- U2N3 (Ia-3, Mn2O3 type): density (lab-measured) 11200 kg/m³
- Co (ε, hexagonal): density (lab-measured) 8800 kg/m³